Experimental results

formula	bond length (experimental) [Å]
Li3AlN2 (Ia-3, fluorite-derived, mean over 4 neighbours, for Al-N)	1.88
CsMn4Cl9 (I41/a, mean of MnCl6 octahedron, for Mn-Cl)	2.54
Er2Si2O7 (P21/c, shortest of the Si-O distances, for Si-O)	1.609
Co81P19 (amorphous, mean pair distance in metallic glass, for P-Co)	2.32
Ni3Mn (atomically disordered, for Mn-Mn)	2.54
Ti2Bi (P42/mmc, tetragonal, Ti2Bi type, for Ti-Bi)	2.94
Pd (Fm-3m, fcc, for Pd-Pd)	2.749
ZnAl2S4 (Fd-3m, spinel, for Al-S)	2.36
Tl (Im-3m, bcc, for Tl-Tl)	3.36
CdF2 (CaF2 type, for Cd-F)	2.333
ZrH2 (Fm-3m, fluorite, for Zr-H)	2.076
Hg (solid, for Hg-Hg)	2.99